Values from experiment

Experiment gives Cu0.9943Sb0.0057 (polycrystal, average high-angle boundary, free energy, 1223 K) a grain-boundary energy of 0.28 J/m².
Experiment gives Pt (polycrystal, average high-angle boundary, free energy, 1573 K) a grain-boundary energy of 0.66 J/m².
Experiment gives Se (polycrystal, excess enthalpy, nanocrystalline, 22.4 nm grains) a grain-boundary energy of 0.32 J/m².
Experiment gives Ag (grain boundary) a grain-boundary energy of 0.5 J/m².
Experiment gives Ni (fcc, coherent twin boundary) a grain-boundary energy of 0.043 J/m².
Experiment gives Cu (grain boundary) a grain-boundary energy of 0.62 J/m².
Experiments find that Pt (polycrystal, nonspecial (random) boundaries) has a grain-boundary energy of 1 J/m².